Laboratory data

[measured] Co0.9959W0.0026Fe0.0015 (for W, 1423 to 1623 K): diffusion prefactor D0 = 2.88 cm²/s
[measured] TlBr (for Tl, 573 to 693 K): diffusion prefactor D0 = 1.316 cm²/s
[measured] Zr (β, for H, 1033 to 1283 K): diffusion prefactor D0 = 0.00532 cm²/s
[measured] V (Im-3m, bcc, for O): diffusion prefactor D0 = 0.019 cm²/s
[measured] U (Im-3m, γ (bcc), high-temperature linear part of Arrhenius plot, for Cu): diffusion prefactor D0 = 0.00196 cm²/s
[measured] BeO (for Be, 1423 to 2073 K): diffusion prefactor D0 = 0.00249 cm²/s
[measured] SiO2 (amorphous, P2O5 vapor source, N2 ambient, high P concentration, for P): diffusion prefactor D0 = 5.73e-05 cm²/s
[measured] Fe (α, dilute solution, for C): diffusion prefactor D0 = 0.02 cm²/s
[measured] NiO (for Cr, 1373 to 1523 K): diffusion prefactor D0 = 9.36e-05 cm²/s
[measured] Co0.95Mn0.05 (interdiffusion, paramagnetic, Tc to 1423 K, for Co-Mn): diffusion prefactor D0 = 0.781 cm²/s
[measured] Zn0.9965Ag0.0035 (for Ag, in the basal plane, 593 to 688 K): diffusion prefactor D0 = 0.49 cm²/s
[measured] Ag (polycrystal, fine-grained, for Ag, 873 to 1223 K): diffusion prefactor D0 = 0.54 cm²/s
[measured] Si (substitutional mechanism, for Sb): diffusion prefactor D0 = 12.9 cm²/s
[measured] Ni (polycrystal, for Ni): diffusion prefactor D0 = 0.4 cm²/s
[measured] Li (for Cu, 362 to 420 K): diffusion prefactor D0 = 0.3 cm²/s
[measured] Pb (for Na, 522 to 586 K): diffusion prefactor D0 = 6.3 cm²/s